Values from experiment

composition, source, work of adhesion [J/m²]
"Al2O3 (R-3c, α, solid metal, hydrogen atmosphere, high temperature, with Au)", experimental, 0.53
"C (graphite, liquid alloy, with Ag0.99Ti0.01, 1273 K)", experimental, 1.8
"C (graphite, liquid alloy, with Cu0.9Ti0.1, 1423 K)", experimental, 2.7
"Al2O3 (R-3c, α, solid metal, hydrogen atmosphere, high temperature, with Cu)", experimental, 0.47
"Al2O3 (R-3c, (0001) face, α, liquid metal, with Pt)", experimental, 2.2
"SiC (ceramic, liquid metal, SiC hot-pressed with small B4C addition, with Ni, 1773 K)", experimental, 1.9
"Be (liquid metal, in argon, with Al, 983 K)", experimental, 0.43
"C (Fd-3m, diamond, liquid metal, with Ge, 1273 K)", experimental, 0.12